When Mg0.825Li0.175 (P63/mmc, A3, solid solution limit) is measured, the unit cell is a = 3.2 Å, c = 5.14 Å.
When RbCa2NaNb4O13 (P4/mmm, Dion-Jacobson) is measured, the unit cell is a = 3.87 Å, c = 18.91 Å.
Researchers measured Ne (Fm-3m, fcc, 3 K) and found that its unit cell is a = 4.45 Å.
Researchers measured Ag3BO3 (R32) and found that its unit cell is a = 9.87 Å, c = 3.38 Å.
When Mo4O11 (η (monoclinic)) is measured, the unit cell is b = 5.44 Å, c = 6.7 Å.
When LiInS2 (as-grown, yellowish) is measured, the unit cell is a = 6.89 Å, b = 8.05 Å, c = 6.48 Å.
When U(MoO4)2 (sedovite, orthorhombic) is measured, the unit cell is a = 3.36 Å, b = 11.08 Å, c = 6.42 Å.
When SrFeO2.84 (perovskite) is measured, the unit cell is a = 3.85 Å, c = 3.87 Å.
Researchers measured Ba7.95Ga15.95Sn30.05 (I-43m, type-VIII clathrate, p-type, Ga flux, 300 K) and found that its unit cell is a = 11.59 Å.
When UB4 (P4/mbm, UB4 type) is measured, the unit cell is a = 7.08 Å, c = 3.98 Å.
When LaO0.7F1.6 (P4/nmm, tetragonal PbFCl type) is measured, the unit cell is a = 4.11 Å, c = 5.85 Å.
Researchers measured Ag3Rh(CN)6 (trigonal) and found that its unit cell is a = 7.01 Å, c = 7.35 Å.
When LiPF6 (rhombohedral, hexagonal axes) is measured, the unit cell is a = 4.93 Å, c = 12.65 Å.
Researchers measured SrPd(CN)4(H2O)5 (monoclinic cell) and found that its unit cell is a = 10.64 Å, b = 15.51 Å, c = 7.26 Å.
When FePt (P4/mmm, L1_0, face-centred tetragonal cell) is measured, the unit cell is a = 3.87 Å.
When TlBa2Ca2Cu3O9 (Tl1223, oxygen-deficient) is measured, the unit cell is a = 3.85 Å, c = 15.95 Å.